In the laboratory, Si (Fd-3m, diamond, 297 K) shows a Debye temperature of 543 K.
In the laboratory, In (fit where Cv is about half the Dulong-Petit value, calorimetric) shows a Debye temperature of 129 K.
In the laboratory, Ti0.5V0.5 (bcc) shows a Debye temperature of 285 K.
In the laboratory, V2O3 (calorimetric, 0.4 to 30 K) shows a Debye temperature of 585 K.
According to lab measurements, LiI (Fm-3m, rock salt, from Hill average velocities, elastic, 295 K) has a Debye temperature of 179.8 K.
According to lab measurements, KGa(SO4)2(H2O)12 (counted per ion, not per atom, elastic) has a Debye temperature of 139 K.
In the laboratory, MgO shows a Debye temperature of 885 K.
In the laboratory, Ba8Pt3.6Si42.4 (type-I clathrate, diffraction) shows a Debye temperature of 415 K.